{"formula": "W (from reduced modulus)", "source": "experimental", "Young's modulus [GPa]": 409}
{"formula": "BN (ceramic, hot pressed, about 5% porosity)", "source": "experimental", "Young's modulus [GPa]": 83}
{"formula": "KAlSi2O6 (ceramic, leucite, made from natural potash feldspar)", "source": "experimental", "Young's modulus [GPa]": 63}
{"formula": "MgO (along [100], 298 K)", "source": "experimental", "Young's modulus [GPa]": 248}
{"formula": "CaCO3 (calcite, parallel to cleavage plane, direction cosines 0, 0.897, 0.442, from elastic compliances)", "source": "experimental", "Young's modulus [GPa]": 140}
{"formula": "Pu (α)", "source": "experimental", "Young's modulus [GPa]": 94}
{"formula": "Fe (α)", "source": "experimental", "Young's modulus [GPa]": 197}
{"formula": "SiC (approximate value, 293 K)", "source": "experimental", "Young's modulus [GPa]": 470}
{"formula": "AgCl", "source": "experimental", "Young's modulus [GPa]": 20}
{"formula": "Cr3C2 (Pnma, D5_10)", "source": "experimental", "Young's modulus [GPa]": 373}
{"formula": "MgO (ceramic, 298 K)", "source": "experimental", "Young's modulus [GPa]": 214}
{"formula": "Al2O3 (ceramic, 99.7% pure, implant grade, 4 um grains)", "source": "experimental", "Young's modulus [GPa]": 380}